Measured properties

Experiment gives Pd0.98Gd0.02 a Curie temperature of 1.5 K. Experiment gives ErRh4B4 (reentrant, onset of ferromagnetic order) a Curie temperature of 0.71 K. Experiments find that FePt (P4/mmm, L1_0, bulk, approximate) has a Curie temperature of 750 K. Experiment gives GdPd (Cmcm, polycrystal, CrB type) a Curie temperature of 40 K.